Experiments find that Ca(OH)2 (P-3m1, portlandite, Cd(OH)2 type, for Ca-O) has a bond length of 2.4 Å.
Experiments find that CsWCl6 (C2/c, for W-Cl) has a bond length of 2.3 Å.
Experiment gives Na (bcc, for Na-Na) a bond length of 3.7 Å.
Experiments find that K2Cr2O7 (bridging O, for Cr-O) has a bond length of 1.8 Å.
Experiment gives PtBi2 (Pa-3, h1, pyrite type, for Pt-Bi, 298 K) a bond length of 2.8 Å.
Experiments find that NiPS3 (one of three inequivalent bond pairs in MS6 octahedron, for Ni-S) has a bond length of 2.5 Å.
Experiment gives Cr1.040Fe1.960O4 (Fd-3m, powder, spinel, mean over mixed cations on tetrahedral A site, for A-O, 298 K) a bond length of 1.9 Å.
Experiments find that KFeS2 (C2/c, intra-chain Fe-Fe distance, uniform, for Fe-Fe) has a bond length of 2.7 Å.